CdBr2 (298 K) | measured | formation enthalpy -314.6 kJ/mol
AuCl3 (298 K) | measured | formation enthalpy -118 kJ/mol
Na2B4O7 (triclinic, 298 K) | measured | formation enthalpy -3284.9 kJ/mol
PbF2 (orthorhombic) | measured | formation enthalpy -664 kJ/mol
FeSiO3 (ferrosilite, 298 K) | measured | formation enthalpy -1195 kJ/mol
NH4NO3 (solid, 298 K) | measured | formation enthalpy -366.1 kJ/mol
MgCO3 (magnesite, 298 K) | measured | formation enthalpy -1112.9 kJ/mol
SiO2 (α-quartz, 298.15 K) | measured | formation enthalpy -910.7 kJ/mol
KCN (cubic) | measured | formation enthalpy -114 kJ/mol
CrI3 (298 K) | measured | formation enthalpy -205 kJ/mol
PuF3 (298 K) | measured | formation enthalpy -1585.7 kJ/mol
Se4N4 (powder, 298.15 K) | measured | formation enthalpy 679 kJ/mol
AlCl3(H2O)6 (hexagonal, 298 K) | measured | formation enthalpy -2691.6 kJ/mol
MnBr2 (298 K) | measured | formation enthalpy -384.2 kJ/mol
SrI2 (orthorhombic) | measured | formation enthalpy -568 kJ/mol
H3PO4 (relative to white phosphorus, 298 K) | measured | formation enthalpy -1280 kJ/mol
BaCl2 | measured | formation enthalpy -858 kJ/mol
Ca3Ti2O7 (298 K) | measured | formation enthalpy -3950.5 kJ/mol
IBr (298 K) | measured | formation enthalpy -10.5 kJ/mol
Zr4Si (298 K) | measured | formation enthalpy -218 kJ/mol
Ni3Si2 (298 K) | measured | formation enthalpy -232.3 kJ/mol
MgCO3 (298 K) | measured | formation enthalpy -1095.8 kJ/mol
PtBr4 (orthorhombic) | measured | formation enthalpy -159 kJ/mol
ZrF4 (C2/c, monoclinic, 298 K) | measured | formation enthalpy -1862 kJ/mol